Measured properties

Experiments find that LiAl(SiO3)2 (spodumene, 298 K) has a unit cell of a = 9.451 Å, b = 8.387 Å, c = 5.208 Å.